Reported measurements

Y0.8Ca2.2Fe3.6Ti0.6V0.8O12 (ceramic, garnet, hot-pressed) by measurement -> saturation magnetisation 0.047 T
Fe0.717Al0.283 (16 wt% Al, typical value) by measurement -> saturation magnetisation 0.8 T